Experimental results

When SiC (F-43m, 3C zinc-blende, to rock-salt (B1), on compression, approximate) is measured, the transition pressure is 100 GPa.

Researchers measured Pu (mP16-Pu, to oP4-Am type, 298 K) and found that its transition pressure is 37 GPa.

Researchers measured In2O3 (R-3c, corundum-type rhombohedral, to Pbca (Rh2O3-III type), onset on compression, metastable starting phase, 298 K) and found that its transition pressure is 15 GPa.

Researchers measured Li (fcc, to cI16 through narrow hR1 region, approximate) and found that its transition pressure is 40 GPa.

Researchers measured (NH3)K3C60 (Fmmm, powder, orthorhombic Fmmm, to orthorhombic Fddd; approximate value) and found that its transition pressure is 1 GPa.

When TiO2 (P42/mnm, rutile, to high-pressure phase, under shock loading, along [110]) is measured, the transition pressure is 17 GPa.

Researchers measured Ho2O3 (Ia-3, C-type, to B-type monoclinic, on compression) and found that its transition pressure is 8.8 GPa.

Researchers measured KBr (high-pressure phase, back to low-pressure phase, on decompression, hydrostatic) and found that its transition pressure is 1.52 GPa.

When Ba (P63/mmc, hcp, to host-guest structure similar to Sr-V) is measured, the transition pressure is 12.4 GPa.

Researchers measured Zr (α (hcp), to ω (hexagonal), approximate, under shock loading, raised by kinetics) and found that its transition pressure is 10 GPa.

When Cs (oC84 (Cs-III), to tI4-Sn type (Cs-IV), 298 K) is measured, the transition pressure is 4.3 GPa.

Researchers measured MnO (Fm-3m, powder, B1, to distorted B1 structure, on compression, no pressure medium, 298 K) and found that its transition pressure is 40 GPa.